Values from experiment

In the laboratory, Ti69Nb29Cr2 (polycrystal, annealed 1000 C, cold rolled 50%) shows a superconducting temperature of 8.1 K. According to lab measurements, Cu2Ba2Ca2Cu3O10 (Cu-2223, highest reported, ideal formula) has a superconducting temperature of 67 K.